Reported measurements

| compound | effective paramagnetic moment [μB], measured |
|---|---|
| CeCu4Al (P6/mmm, CaCu5 type, for Ce) | 2.26 |
| Pb0.98Mn0.02Se (Fm-3m, NaCl type, for Mn) | 6 |
| K2BaCo(NO2)6 (for Co) | 1.85 |
| HoFe4P12 (Im-3, filled skutterudite, per formula unit, one rare-earth atom, for Ho) | 10.43 |
| TbOs2Si2 (for Tb) | 10.5 |
| Fe2Mo3O8 (P63mc, for Fe, along c) | 5.8 |
| NaMnF4 (for Mn) | 4.84 |
| Cs4U(NCS)8 (effective moment at 300 K, falls on cooling, for U, 300 K) | 2.9 |
| Mn0.005Cu0.995 (spin-glass alloy, clusters may enhance moment, for Mn) | 5.4 |
| HoAu2In (Fm-3m, L2_1 (Heusler), for Ho) | 10.8 |
| U(SO4)2 (for U) | 3.25 |
| ErH2 (polycrystal, for Er) | 9.75 |
| Cs2NaNpCl6 (low-temperature Curie-Weiss fit, for Np) | 1.92 |
| Sr3V2O7 (polycrystal, tetragonal, metallic, mainly Pauli paramagnetic; Curie-Weiss fit above 100 K with temperature-independent term, for V) | 0.4 |
| CeRu2Al10 (YbFe2Al10 type, Curie-Weiss fit above 300 K, field 1 T, for Ce, along b) | 3 |
| HoRh2Si2 (nearly constant across Y substitution series, for Ho) | 10.6 |
| CePtSi2 (Cmcm, CeNiSi2 type, Curie-Weiss fit above 100 K, for Ce) | 2.56 |
| MgMnO3 (high-pressure phase, for Mn) | 3.48 |
| UAl2 (Curie-Weiss fit from 20 to 800 °C, no diamagnetic correction, for U) | 3 |
| EuB6 (for Eu, 80 to 300 K) | 8.1 |
| PrBa2Cu3O7 (for Pr) | 2.7 |
| CrCl2(H2O)4 (high-spin, for Cr, 300 K) | 4.97 |
| Yb3Ga5O12 (garnet, from Curie term only, temperature-independent term separated, for Yb) | 2.94 |
| (NH4)2OsCl6 (for Os) | 1.44 |
| Dy0.2Er0.8Al2 (average over both rare earths) | 9.85 |
| K3TiF6 (at low temperatures, for Ti) | 1.7 |
| Dy2RhSi3 (AlB2-derived hexagonal, for Dy) | 10.67 |
| LuVO3 (distorted perovskite, annealed sample, for V) | 3.2 |
| Co2ZrSn (Fm-3m, L2_1, for Co) | 1.51 |
| UAl3 (Pm-3m, AuCu3 type, for U) | 3.4 |
| TmFeSi3 (for Tm) | 7.25 |
| Pr (α, for Pr, 298 K) | 3.56 |